{"formula": "Cu3SbSe4 (I-42m, permingeatite, 50 g load, natural mineral, minor As on Sb site)", "source": "measured", "Vickers hardness [kgf/mm²]": 234}
{"formula": "Fe3O4 (polycrystal)", "source": "measured", "Vickers hardness [kgf/mm²]": 560}
{"formula": "Pd2Sn (Pnma, paolovite, 50 g load, natural mineral)", "source": "measured", "Vickers hardness [kgf/mm²]": 380}
{"formula": "HfMoTaTiZr (Im-3m, bcc)", "source": "measured", "Vickers hardness [kgf/mm²]": 542}